## TaN (30 g load)
Experimental results
Knoop hardness: 3236 kgf/mm²

## WB2 (30 g load)
Experimental results
Knoop hardness: 2663 kgf/mm²

## Al2O3 (white fused alumina abrasive grain)
Experimental results
Knoop hardness: 2122 kgf/mm²

## Al (Fm-3m, (001) face, fcc, along [110])
Experimental results
Knoop hardness: 18 kgf/mm²

## Hg0.25Cd0.75Te (zincblende)
Experimental results
Knoop hardness: 70 kgf/mm²

## TiB2
Experimental results
Knoop hardness: 3370 kgf/mm²

## Ag
Experimental results
Knoop hardness: 32 kgf/mm²

## Al2O3 (R-3c, corundum, Verneuil, indenter axis perpendicular to c, after thermal treatment, in the basal plane)
Experimental results
Knoop hardness: 2370 kgf/mm²

## SiC (green abrasive grit, 200 g load)
Experimental results
Knoop hardness: 2837 kgf/mm²

## BN (F-43m, cubic)
Experimental results
Knoop hardness: 4700 kgf/mm²

## KBr (along [100])
Experimental results
Knoop hardness: 7 kgf/mm²

## ZnSe (Irtran 4)
Experimental results
Knoop hardness: 150 kgf/mm²

## ThC2 (monoclinic)
Experimental results
Knoop hardness: 800 kgf/mm²

## Si
Experimental results
Knoop hardness: 1015 kgf/mm²

## KBr (cubic)
Experimental results
Knoop hardness: 6 kgf/mm²

## SiO2 (quartz, in the basal plane)
Experimental results
Knoop hardness: 710 kgf/mm²

## Al2O3 (α (sapphire), 100 g load)
Experimental results
Knoop hardness: 2200 kgf/mm²

## NaCl (along <100>)
Experimental results
Knoop hardness: 18.2 kgf/mm²

## SiC (synthetic abrasive)
Experimental results
Knoop hardness: 2450 kgf/mm²

## MgF2 (tetragonal)
Experimental results
Knoop hardness: 415 kgf/mm²

## BaF2
Experimental results
Knoop hardness: 70 kgf/mm²

## Pt (film, as deposited contact plating)
Experimental results
Knoop hardness: 285 kgf/mm²

## C (diamond, 100 g load, approximate)
Experimental results
Knoop hardness: 7000 kgf/mm²

## Al2O3 (corundum)
Experimental results
Knoop hardness: 2100 kgf/mm²

## SiO2 (amorphous, 200 g load, 298 K)
Experimental results
Knoop hardness: 461 kgf/mm²

## Cu (298 K)
Experimental results
Knoop hardness: 40 kgf/mm²

## LiYF4 (Nd-doped)
Experimental results
Knoop hardness: 300 kgf/mm²

## TaSi2 (ceramic, 100 g load, 298 K)
Experimental results
Knoop hardness: 1200 kgf/mm²

## Fe3C (cementite, micro-constituent in alloy cast iron)
Experimental results
Knoop hardness: 1025 kgf/mm²

## BP (F-43m, zincblende)
Experimental results
Knoop hardness: 3263 kgf/mm²

## Al2O3
Experimental results
Knoop hardness: 2500 kgf/mm²

## GaSb (25 g load, orientation-dependent)
Experimental results
Knoop hardness: 450 kgf/mm²